Measured properties

formula	band gap (experimental) [eV]
ZnTe (p-type electrode)	2.3
MoTe2 (2H, bulk, approximate value)	1.0
Ga0.29In0.71Sb (ESR and optical, 300 K)	0.25
ReSi1.75 (thermal gap from resistivity slope above 300 K, current along a, intrinsic resistivity)	0.16
Al0.35Ga0.65As (direct)	1.85
Bi2MoO6 (photocatalyst sample)	2.6
BaGa2SiS6 (trigonal)	3.75
MgO (Fm-3m, periclase, normal-incidence specular reflectance, 300 K)	7.8
SrTaO2N (perovskite)	2.2
SnS (optical absorption, 300 K)	1.08
LiF	14.2
Cs2AgBi0.5Sb0.5BrI5 (powder, tetragonal double perovskite, indirect, nominal Sb fraction, approximate Br content, optical absorption)	1.78
Zn0.91Cd0.09Se0.91Te0.09 (solid solution)	2.3
CdS (direct)	2.5
VO2 (semiconducting state, below transition)	0.67
AgAsS2 (indirect, polarization perpendicular to crystal axis, indirect absorption edge, 295 K)	2.08
SrTiO3 (perovskite)	3.2
Sb2Si2Te6 (R-3m)	0.6
Bi2Se3 (bulk gap of topological insulator)	0.3
GaN (F-43m, sphalerite, direct, 298 K)	3.3
GaSb (approximate value, 300 K)	0.78
AgBr	2.8
CuGaTe2 (I-42d, chalcopyrite, 300 K)	1.2
CdF2 (Fm-3m, cubic fluorite)	8.0